Experimental results

In the laboratory, Zn0.94Ge0.94Ga0.12N2 (film, onset of inelastic loss, cation disorder likely, XPS N 1s energy loss) shows a band gap of 3.1 eV.
In the laboratory, TiO2 (I41/amd, anatase, indirect, bulk) shows a band gap of 3.2 eV.
In the laboratory, Nb2O5 (n-type electrode) shows a band gap of 3.4 eV.
According to lab measurements, AgBr (liquid-helium temperature where available) has a band gap of 2.71 eV.